compound, source, elastic constant C66 [GPa]
"AlN (P63mc, wurtzite, from (C11-C12)/2, 300 K)", measured, 135
"In (tetragonal, adiabatic, 300 K)", measured, 12
Be, measured, 133
CaSO4 (anhydrite), measured, 9.3
BaTiO3 (tetragonal), measured, 113
"Co (P63/mmc, hcp, 298 K)", measured, 71
"BaTiO3 (tetragonal, constant electric field (E = 0))", measured, 113
Sr0.5Ba0.5Nb2O6 (tetragonal (4mm)), measured, 69
"CaMgSi2O6 (diopside, 298 K)", measured, 70
"ZrSiO4 (zircon, nonmetamict, 298 K)", measured, 48
Be (hexagonal), measured, 135
"Mg1.8Fe0.2SiO4 (olivine, 1500 K)", measured, 60
"MgF2 (tetragonal, 298 K)", measured, 96
"MnF2 (P42/mnm, rutile)", measured, 69
"RbH2PO4 (I-42d, tetragonal, 283 K)", measured, 4
NH4LiSO4 (295.15 K), measured, 16
Bi (trigonal), measured, 18
"Lu (P63/mmc, hcp, 198 K)", measured, 28
"Na0.91Ca0.09Al1.09Si2.91O8 (plagioclase, twinned natural crystal, treated as monoclinic)", measured, 31
"In (tetragonal, 293 K)", measured, 12
"U (α, adiabatic, 298 K)", measured, 74
"AlN (P63mc, wurtzite, obtained as (C11-C12)/2, 300 K)", measured, 135
"CaSO4(H2O)2 (gypsum, 298 K)", measured, 11
"Sn (white, 300 K)", measured, 24
"SiC (P63mc, 6H)", measured, 204
"Mg1.84Fe0.16SiO4 (olivine, olivine, 92% forsterite, 298 K)", measured, 79
ZnO (hexagonal), measured, 44
Zn (hcp), measured, 67
Al2SiO5 (andalusite), measured, 112